Values from experiment

composition, source, bond length [Å]
"NH4I (rock-salt, distance between ammonium and halide ion centres, for NH4-I)", measured, 3.62
"BaCu2Si2O7 (Pnma, shortest of several, for Si-O)", measured, 1.61
"Zr70Pd30 (amorphous, for Zr-Pd)", measured, 2.8
"PtO2 (shorter of two Pt-O distances, 2 neighbours, for Pt-O)", measured, 1.98
"NdPt4Ge12 (Im-3, filled skutterudite, for Pt-Ge)", measured, 2.4814
"Li2O (Fm-3m, anti-fluorite, for Li-O)", measured, 2
"BaBiO3 (perovskite, mean, octahedral Bi1 (Bi3+) site, for Bi-O)", measured, 2.28
"K2Co(HPO3)2(H2O)2 (average over CoO6 octahedra, for Co-O)", measured, 2.105
"ICl (P21/c, alpha, I(2)-Cl(2) within molecule, for I-Cl)", measured, 2.37
"ThO2 (mean metal-oxygen distance in coordination shell, for Th-O)", measured, 2.425
"CsCuCl3 (longer of two short bond lengths in Jahn-Teller distorted coordination, for Cu-Cl)", measured, 2.36
"Al (Fm-3m, fcc, for Al-Al, 293 K)", measured, 2.862
Si (for Si-Si), measured, 2.351
"Mg2Pb (antifluorite, for Mg-Pb)", measured, 2.95
"CdGeP2 (crystalline, for Ge-P)", measured, 2.33
"Eu5Sn3S12 (Pmc21, shortest bond at Eu(3) site, for Eu-S)", measured, 2.979